V3Al (Pm-3n, film, A15) | measured | unit cell a = 4.83 Å
KAlSiO4 (P63, kalsilite) | measured | unit cell a = 5.16 Å, c = 8.69 Å
NH4IO3 (II, orthorhombic, 356 K) | measured | unit cell a = 6.426 Å, b = 9.104 Å, c = 6.466 Å
SmVO4 (I41/amd, powder, wakefieldite (tetragonal)) | measured | unit cell a = 7.249 Å, c = 6.377 Å
YB66 (Fm-3c, YB66 type, metal-rich sample) | measured | unit cell a = 23.451 Å
AuSe (α, monoclinic) | measured | unit cell a = 12.17 Å, b = 3.69 Å, c = 8.38 Å
Bi2.2Sr1.7Ca1.1Cu2O8 (ceramic, orthorhombic, nominal composition, oxygen content 8+x undetermined, annealed at 1163 K for 12 h and slowly cooled) | measured | unit cell a = 5.405 Å, b = 5.435 Å, c = 30.7 Å
TlFeS2 (raguinite) | measured | unit cell a = 12.4 Å, b = 10.44 Å, c = 5.26 Å
Co3(BO3)2 (orthorhombic) | measured | unit cell a = 5.462 Å, b = 8.436 Å, c = 4.529 Å
Y5Co5Ga | measured | unit cell a = 4.123 Å, b = 10.289 Å, c = 20.539 Å
Na2Mg2Al6Si30O72(H2O)18 (ferrierite) | measured | unit cell a = 19.16 Å, c = 7.49 Å
K2PtCl6 (Fm-3m, K2PtCl6 type, 120 K) | measured | unit cell a = 9.691 Å